Reported measurements

When ICl (α, shorter of two intramolecular bonds, for I-Cl) is measured, the bond length is 2.37 Å.

When TcP4 (Pbca, average of the six M-P bonds, for Tc-P) is measured, the bond length is 2.398 Å.

Researchers measured Pd0.75Si0.25 (amorphous, film, average, from first main peak of pair distribution function, for Pd-Pd) and found that its bond length is 2.8 Å.

Researchers measured KAl2Si3AlO10(OH)2 (muscovite, mean of six, octahedral M1 site, for Al-O) and found that its bond length is 1.94 Å.

When Hf (P63/mmc, α, for Hf-Hf, 293 K) is measured, the bond length is 3.1216 Å.

Researchers measured Ca2Al3O6(OH)(H2O) (Cmce, shortest Al-O distance, for Al-O) and found that its bond length is 1.728 Å.

When B13C2 (within CBC chain, for B-C) is measured, the bond length is 1.429 Å.

Researchers measured Pd (fcc, for Pd-Pd) and found that its bond length is 2.745 Å.